Values from experiment

Measurements on BaLaB9O16 (powder, hexagonal) yield a unit cell of a = 7.88 Å, c = 15.63 Å.
By experiment, one obtains for Sr5(PO4)3(OH) (apatite) a unit cell of a = 9.76 Å, c = 7.21 Å.
By experiment, one obtains for RbBe(NH2)3 a unit cell of a = 12.96 Å, b = 11.55 Å, c = 13.48 Å.
By experiment, one obtains for Cr2GaN (hexagonal) a unit cell of a = 2.88 Å.